Experimental results

| composition | superconducting temperature [K], experimental |
|---|---|
| Nb5SiB2 (I4/mcm, Mo5SiB2 type (T2 phase)) | 7 |
| Hg (solid, isotopic average mass 203.4) | 4.126 |
| Ta0.17Nb0.33Hf0.17Zr0.17Ti0.17 | 7.85 |
| Nb3Se4 | 1.61 |
| SrAlSi | 5.1 |
| SrTiO3 (1e+20 carriers per cm³, doped, zero resistance) | 0.38 |
| In0.5Nb3Zr0.5 | 6.4 |
| La1.895Sr0.105CuO4 (86% 18O-substituted) | 26.3 |
| Pb (fcc, bulk metal) | 7.19 |
| Li0.9Mo6O17 (approximate value) | 2 |
| YbBa2Cu3O6.95 (orthorhombic 123, approximate, value for the 123 family) | 90 |
| Tc | 7.92 |
| YbMo6S8 (R-3, Chevrel phase, rhombohedral) | 9.1 |
| PbTl2 | 4.05 |
| Tl2Ba2CuO6 (Tl2201, nominal parent formula) | 80 |
| Bi4Sr3Ca3Cu4O16 | 85 |
| Tl2Ba2CuO6 (Tl-2201, approximate value, oxygen content z = 6.00) | 85 |
| Tl2Ba2CaCu2O8 (optimal Tc, nominal oxygen content) | 119 |
| Li0.9Mo6O17 (purple bronze, monoclinic) | 1.9 |
| La80Ga20 (amorphous) | 3.84 |
| Nb3Al (Pm-3n, A15, wire, rapidly quenched and transformed from bcc solid solution) | 17.9 |
| Lu1.2Mo6Se8 (Chevrel phase, upper end of transition width, zero pressure) | 6.2 |
| YBa2Cu3O6.45 | 35 |
| SmBa2Cu3O7 (ceramic, intragrain, oxygenated at 1 bar, oxygen content 7-delta above 6.8) | 95.2 |
| ScIr2 (Fd-3m, C15) | 2.5 |
| YBa2Cu3O7 (film, orthorhombic (123), onset, plasma-sprayed coating, oxygen annealed at 930 C) | 89.6 |
| Sr2Ca3Cu4O10 (I4/mmm, maximum Tc) | 70 |
| Ca2Al3Si4 (high-pressure synthesised phase) | 6.4 |
| IrLaSi2 (oC16 (CeNiSi2 type)) | 2.03 |
| Mo3Pt (Pm-3n, A15) | 4.56 |
| TlBa1.2La0.8CuO5 | 52 |
| WC (Fm-3m, cubic γ, B1 type, near-stoichiometric cubic carbide) | 10 |